Values from experiment

Experiments find that W (0.13 at% Fe, for Fe, 2200 to 2800 K) has a diffusion prefactor D0 of 11.5 cm²/s.
Experiments find that Pb (for Ni, 481 to 593 K) has a diffusion prefactor D0 of 0.01 cm²/s.
Experiment gives Pd0.8Ag0.2 (for H) a diffusion prefactor D0 of 0.0109 cm²/s.
Experiments find that Ni (for Al, 1373 to 1578 K) has a diffusion prefactor D0 of 1.87 cm²/s.
Experiments find that Fe0.332Cr0.238Ni0.430 (fcc, for Ni) has a diffusion prefactor D0 of 1.1 cm²/s.
Experiment gives Co (Fm-3m, fcc, for Co) a diffusion prefactor D0 of 0.83 cm²/s.
Experiments find that Mg2SiO4 (both buffers together, for Mg, along [001], 1373 to 1723 K) has a diffusion prefactor D0 of 1.388 cm²/s.
Experiment gives NiO (bulk (lattice) diffusion, for Co) a diffusion prefactor D0 of 0.0091 cm²/s.
Experiments find that Ag (chemical diffusion, 0-8.5 at.% Mn, for Mn, 849 to 1206 K) has a diffusion prefactor D0 of 0.18 cm²/s.
Experiments find that Ti (α, interdiffusion, solid solution range, for Ga, 873 to 1133 K) has a diffusion prefactor D0 of 0.00044 cm²/s.
Experiment gives Fe (Fm-3m, fcc, for Fe) a diffusion prefactor D0 of 0.65 cm²/s.
Experiment gives Nb (intrinsic diffusion coefficient, for Mo) a diffusion prefactor D0 of 920 cm²/s.
Experiments find that Fe (Im-3m, bcc, interstitial carbon in ferrite, for C) has a diffusion prefactor D0 of 0.02 cm²/s.
Experiment gives Fe0.9V0.1 (Im-3m, alpha, chemical interdiffusion, for V, 1223 to 1523 K) a diffusion prefactor D0 of 1.1 cm²/s.
Experiments find that U0.39Zr0.61 (polycrystal, for Zr, 1173 to 1338 K) has a diffusion prefactor D0 of 0.00039 cm²/s.
Experiments find that Zn (dilute, for Hg, in the basal plane, 533 to 685 K) has a diffusion prefactor D0 of 0.073 cm²/s.
Experiment gives Au (for Cu, 973 to 1179 K) a diffusion prefactor D0 of 0.105 cm²/s.
Experiment gives TiAl (P4/mmm, L1_0, for Zr) a diffusion prefactor D0 of 64 cm²/s.
Experiment gives InSb (for Zn, 641 to 723 K) a diffusion prefactor D0 of 5.5 cm²/s.
Experiments find that Fe (Im-3m, α, solid solution, for Si, 1473 to 1623 K) has a diffusion prefactor D0 of 0.44 cm²/s.
Experiment gives Au (fcc, lattice self-diffusion, for Au) a diffusion prefactor D0 of 0.04 cm²/s.
Experiments find that Pd0.7Ag0.3 (foil not annealed, for D) has a diffusion prefactor D0 of 0.0011 cm²/s.
Experiment gives InSb (for Hg, 698 to 773 K) a diffusion prefactor D0 of 4e-06 cm²/s.
Experiments find that Si (neutral defect component, equilibrium, for Al) has a diffusion prefactor D0 of 1.385 cm²/s.
Experiments find that Fe (bcc, for Si) has a diffusion prefactor D0 of 0.4 cm²/s.
Experiments find that U (γ, for Ni, 1050 to 1350 K) has a diffusion prefactor D0 of 0.00054 cm²/s.
Experiment gives GaAs (for Au, 700 to 1250 K) a diffusion prefactor D0 of 0.001 cm²/s.
Experiments find that Pb (fcc, 2 at% Sn, for Sn, 518 to 558 K) has a diffusion prefactor D0 of 3.96 cm²/s.
Experiment gives Si (interstitial oxygen, best fit to data, for O) a diffusion prefactor D0 of 0.13 cm²/s.
Experiment gives Nb (for D) a diffusion prefactor D0 of 0.00054 cm²/s.
Experiment gives TiAl (γ, 53-56 at.% Al, derived via Darken-Manning equation, not tracer, for Al) a diffusion prefactor D0 of 211 cm²/s.
Experiments find that Ti0.82Cr0.18 (beta, for Cr, 1198 to 1473 K) has a diffusion prefactor D0 of 0.09 cm²/s.